Measured properties

composition	static permittivity (experimental)
Ba3(Zr0.0645Zn0.816Ni0.1625Ta1.957)O9 (ceramic, at microwave frequency)	29